Values from experiment

[experimental] Cu (electrolytic copper thermocouple wire, 293 K): resistivity = 1.7 μΩ cm